## CuFe6(PO4)4(OH)8(H2O)4 (P-1, at 589 nm, chalcosiderite, least principal value)
Measured results
refractive index: 1.8

## K2S2O6 (P321, at 589 nm, K1_1 type, along c)
Measured results
refractive index: 1.5

## MgAlBO4 (at 589 nm, sinhalite, greatest principal value)
Measured results
refractive index: 1.7

## Mg3Al2(SiO4)3 (Ia-3d, at 589 nm, garnet, ideal end-member composition)
Measured results
refractive index: 1.7

## Cu3(OH)2(CO3)2 (at 589 nm, azurite, middle principal value)
Measured results
refractive index: 1.8

## SiO2 (at 546 nm, quartz, in the basal plane, 623 K)
Measured results
refractive index: 1.5

## Na2TiF6 (at 589 nm, least principal value)
Measured results
refractive index: 1.4

## NaAlSi3O8 (P-1, at 589 nm, albite, natural, Ab 96.4 mol%, greatest principal value)
Measured results
refractive index: 1.5

## ZnS (wurtzite, 300 K)
Measured results
refractive index: 2.4

## CaCO3 (R-3c, at 589 nm, calcite, typical value, in the basal plane)
Measured results
refractive index: 1.7

## Mn3Al2Si3O12 (Ia-3d, at 589 nm, spessartite garnet)
Measured results
refractive index: 1.8

## SiO2 (at 589 nm, α-quartz, along c, 293 K)
Measured results
refractive index: 1.6

## CuCl (at 10000 nm, 298 K)
Measured results
refractive index: 1.9

## MgCO3(H2O)5 (at 589 nm, lansfordite, monoclinic, greatest principal value)
Measured results
refractive index: 1.5

## (NH4)2Ca5(SO4)6(H2O) (at 589 nm, biaxial crystal)
Measured results
refractive index: 1.6

## K2Si2O5 (at 589 nm, greatest principal value)
Measured results
refractive index: 1.5